[measured] SrO (293 to 1473 K): linear thermal expansion coefficient = 14 10⁻⁶/K
[measured] BaB6: linear thermal expansion coefficient = 6.5 10⁻⁶/K
[measured] AgInTe2 (I-42d, polycrystal, chalcopyrite): linear thermal expansion coefficient = 4.3 10⁻⁶/K
[measured] Al2O3 (ceramic, 99.5% alumina, 300 K): linear thermal expansion coefficient = 6.8 10⁻⁶/K
[measured] Sc2W3O12 (average, 10 to 450 K): linear thermal expansion coefficient = -2.2 10⁻⁶/K
[measured] Mg2SiO4 (ceramic, sintered, bulk density 2.8 g/cm3, 298 to 973 K): linear thermal expansion coefficient = 12 10⁻⁶/K
[measured] Li2SiO3 (293 to 573 K): linear thermal expansion coefficient = 13 10⁻⁶/K
[measured] K (100 K): linear thermal expansion coefficient = 60 10⁻⁶/K
[measured] BeO (293 to 1673 K): linear thermal expansion coefficient = 10 10⁻⁶/K
[measured] ZnSe (Kodak Irtran 4): linear thermal expansion coefficient = 7.7 10⁻⁶/K
[measured] Cu (polycrystal, 99.95% electrolytic, annealed): linear thermal expansion coefficient = 18 10⁻⁶/K
[measured] CeO2 (ceramic, 300 to 600 K): linear thermal expansion coefficient = 10 10⁻⁶/K